Reported measurements

## InN (298 K)
Experimental results
density: 6.8 g/cm³

## Zr50Cu50 (amorphous, metallic glass)
Experimental results
density: 7.3 g/cm³

## SiC (ceramic, hot isostatically pressed)
Experimental results
density: 3.2 g/cm³

## Al2O3 (ceramic, 99.5% pure)
Experimental results
density: 3.9 g/cm³

## TiO
Experimental results
density: 5 g/cm³

## EuCl3 (308 K)
Experimental results
density: 4.5 g/cm³

## Bi0.95Dy0.05FeO3 (ceramic, rhombohedral perovskite, X-ray density, nominal composition)
Experimental results
density: 8.4 g/cm³

## Fe (Im-3m, polycrystal, bcc, high-purity vacuum-melted iron, 293 K)
Experimental results
density: 7.9 g/cm³

## LiTaO3 (R3c)
Experimental results
density: 7.3 g/cm³

## MnB (288 K)
Experimental results
density: 6.2 g/cm³

## Gd (hexagonal close packed, 293 K)
Experimental results
density: 7.9 g/cm³

## PdS2 (Pbca, orthorhombic)
Experimental results
density: 4.7 g/cm³

## La2O2S
Experimental results
density: 5.8 g/cm³

## Pb2Cu5(UO2)2(SeO3)6(OH)6(H2O)2 (demesmaekerite, calculated from X-ray cell)
Experimental results
density: 5.4 g/cm³

## Na3AlF6 (cryolite, 298 K)
Experimental results
density: 3 g/cm³

## SeO2 (P42/mbc, downeyite)
Experimental results
density: 4.2 g/cm³